## WC (incongruent)
Experimental results
melting point: 2870 °C

## BaPbO3 (incongruent, in air, approximate)
Experimental results
melting point: 1080 °C

## ZnS (P63mc, wurtzite)
Experimental results
melting point: 1722 °C

## Cd6P7 (incongruent)
Experimental results
melting point: 734 °C

## Al2O3 (hexagonal)
Experimental results
melting point: 2047 °C

## Pt0.778Cu0.222 (solidus)
Experimental results
melting point: 1700 °C

## Tl2SnTe3 (orthorhombic, incongruent)
Experimental results
melting point: 364 °C

## Bi2O3 (orthorhombic, yellow form)
Experimental results
melting point: 825 °C